{"formula": "Na3P7 (Fm-3m, plastic, cF40, 873 K)", "source": "lab-measured", "unit cell": "a = 10.105 Å"}
{"formula": "CaCO3 (vaterite, orthorhombic cell, Pbnm setting)", "source": "lab-measured", "unit cell": "a = 4.13 Å, b = 7.15 Å, c = 8.48 Å"}
{"formula": "Ag1.2Hg0.8 (paraschachnerite)", "source": "lab-measured", "unit cell": "a = 2.961 Å, b = 5.13 Å, c = 4.83 Å"}
{"formula": "Eu (Im-3m, bcc, 293 K)", "source": "lab-measured", "unit cell": "a = 4.587 Å"}
{"formula": "LaPd3 (Pm-3m, ordered Cu3Au type)", "source": "lab-measured", "unit cell": "a = 4.233 Å"}
{"formula": "Bi2SiO5", "source": "lab-measured", "unit cell": "a = 15.195 Å, b = 5.468 Å, c = 5.315 Å"}
{"formula": "Ca2SiO4 (α′ (bredigite))", "source": "lab-measured", "unit cell": "c = 6.75 Å"}
{"formula": "Fe2O3 (P4332, maghemite (γ, defect spinel), cubic)", "source": "lab-measured", "unit cell": "a = 8.347 Å"}
{"formula": "TlDyTe2 (R-3m, α-NaFeO2 type)", "source": "lab-measured", "unit cell": "a = 4.47 Å, c = 24.24 Å"}
{"formula": "C9AlCl3.3 (stage 1 graphite intercalation compound, c-axis identity period (layer repeat))", "source": "lab-measured", "unit cell": "c = 9.54 Å"}
{"formula": "V (Im-3m, bcc, iodide metal)", "source": "lab-measured", "unit cell": "a = 3.026 Å"}
{"formula": "AgCl (fcc)", "source": "lab-measured", "unit cell": "a = 5.54 Å"}